composition	Curie temperature (experimental) [K]
Gd0.6Y0.4 (P63/mmc, hcp, transition from antiferromagnetic phase)	96
PbFe12O19 (P63/mmc, M-type hexagonal)	718
UPdSb (P63/mmc, CaIn2 type)	65
Co (Fm-3m, β)	1395
Fe3Ge (Pm-3m, ε' (L12), minor phase in Fe-27 at.% Ge alloy)	750
Y3Fe5O12 (cubic)	560
(Pd0.75Ag0.25)0.99Fe0.01 (Fm-3m, fcc)	11
ErRh4B4 (heat capacity maximum on cooling, first-order reentrant superconducting-ferromagnetic transition)	0.715
Tb22Fe66Co12 (amorphous, film, approximate value)	500
Pt0.9593Fe0.0407	59
MnCr2S2.5Se1.5 (Fd-3m, spinel)	59
MnFe0.5Cr1.5O4 (spinel)	240
ErRh4B4 (approximate, first-order transition from superconducting to ferromagnetic normal state)	0.9
MnAs (first-order transition)	312
SmFe7Co3Si2 (I4/mmm, ThMn12 type)	765
La0.7Ba0.3MnO3	336
GdNi	66
Ce2PtSi3 (AlB2-derived hexagonal)	5
CoMnSb (F-43m, C1b)	490
(Ti0.3333Nb0.3333Ta0.3333)2FeC (MAX phase)	302
Fe71.1Ni7.9P13B8 (amorphous)	639
Zn0.85Co0.15O (P63mc, film, wurtzite, approximate, poorly reproducible)	300
Ho5Co6Sn18 (I41/acd, polycrystal, Tb5Rh6Sn18 type, antiferromagnetic transition at lower temperature)	127
CuCrMnO4 (spinel)	45